Measured properties

## GaAs (12 K)
Measured results
linear thermal expansion coefficient: 0.001 10⁻⁶/K

## U3Si2 (293 to 1173 K)
Measured results
linear thermal expansion coefficient: 14.6 10⁻⁶/K

## Zn (200 K)
Measured results
linear thermal expansion coefficient: 28.6 10⁻⁶/K

## CaWO4 (I41/a, scheelite, along c)
Measured results
linear thermal expansion coefficient: 18.7 10⁻⁶/K

## LaTe (293 to 573 K)
Measured results
linear thermal expansion coefficient: 18 10⁻⁶/K

## SiC (mirror material, density 3.05 g/cm3 (not fully dense))
Measured results
linear thermal expansion coefficient: 2.5 10⁻⁶/K

## HfSiO4 (298 to 773 K)
Measured results
linear thermal expansion coefficient: 2.95 10⁻⁶/K

## SrTi4(PO4)6 (ceramic, NZP type, bulk, 298 to 1273 K)
Measured results
linear thermal expansion coefficient: 4.28 10⁻⁶/K

## SiO2 (amorphous, 273 to 373 K)
Measured results
linear thermal expansion coefficient: 0.504 10⁻⁶/K

## Ge
Measured results
linear thermal expansion coefficient: 6.12 10⁻⁶/K

## BaB6
Measured results
linear thermal expansion coefficient: 6.5 10⁻⁶/K

## Fe (gamma (fcc), 1189 to 1661 K)
Measured results
linear thermal expansion coefficient: 23.04 10⁻⁶/K